Laboratory data

composition	elastic constant C44 (measured) [GPa]
CaF2 (693 K)	29.41
ZrC (cubic, 300 K)	146.4
(ZrO2)0.8891(Y2O3)0.1109 (cubic, 293 K)	59.9
Fe (Im-3m, bcc)	121.9
Si (Fd-3m, diamond, 1164 K)	73.2
Ca (Fm-3m, fcc, 295 K)	16.3
(ZrO2)0.8448(Y2O3)0.1552 (cubic, 673 K)	59.9
MnO (300 K)	78.1
CaF2 (Fm-3m, fluorspar, 298 K)	34.7
Na (80 K)	5.93
CaO (298 K)	81
CaO (lime, 298 K)	80.6